Values from experiment

[measured] HgS (at 1600 nm, α, along c, 298 K): refractive index = 2.9344
[measured] BaSO4 (Pnma, at 589 nm, baryte, greatest principal value, 843 K): refractive index = 1.6345
[measured] SiO2 (P3221, at 589 nm, low (α) quartz, mean index): refractive index = 1.55
[measured] Ag3SbS3 (at 670.8 nm, pyrargyrite, natural mineral, along c): refractive index = 2.881
[measured] Zn2Pb(AsO4)2(H2O)2 (at 589 nm, greatest principal value): refractive index = 1.98
[measured] MgSiO3 (at 589 nm, greatest principal value): refractive index = 1.6605
[measured] Rb2Pt(CN)6 (least principal value): refractive index = 1.478
[measured] Sc2O3 (film, at 400 nm, polycrystalline film): refractive index = 2.047
[measured] Sr5(PO4)3F (hexagonal, average index): refractive index = 1.63
[measured] Cu2(UO2)2V2O9(H2O)10 (at 589 nm, sengierite, middle principal value): refractive index = 1.94
[measured] Te (at 5300 nm, trigonal (32), along c, 293 K): refractive index = 6.3
[measured] (NH4)2Ce(NO3)6 (at 589 nm, greatest principal value): refractive index = 1.705
[measured] FeO(OH) (at 589 nm, goethite, pure, greatest principal value): refractive index = 2.415
[measured] KAlSi3O8 (P-1, at 589 nm, microcline, greatest principal value): refractive index = 1.521
[measured] SrF2 (film, at 600 nm, e-beam evaporated): refractive index = 1.46
[measured] Ca(UO2)2(PO4)2(H2O)10 (autunite, red light, middle principal value): refractive index = 1.572